Table 8. Band gap of some solids
Material	$E_g$ (eV)
Ca3Rh4Sn13	0
CeRhSn	0
Ru2Si3 (orthorhombic)	1.08
RuPAs	0.8